In the laboratory, Ir (fcc) shows a Debye temperature of 410 K.

In the laboratory, B (measured at about half the Debye temperature) shows a Debye temperature of 1250 K.

According to lab measurements, Sb (R-3m, rhombohedral, 10 K) has a Debye temperature of 168 K.

According to lab measurements, Cd (effective value at T, above true T^3 region, calorimetric, 10 K) has a Debye temperature of 128 K.